Experimental results

By experiment, one obtains for C (graphite, along c, 298 K) a thermal conductivity of 6.9 W/(m K). Measurements on Pt (273 K) yield a thermal conductivity of 70.013 W/(m K). By experiment, one obtains for H2O (ice, at the triple point, 273.2 K) a thermal conductivity of 2.25 W/(m K). Measurements on Zn4Sb3 (R-3c, β, 650 K) yield a thermal conductivity of 0.7 W/(m K).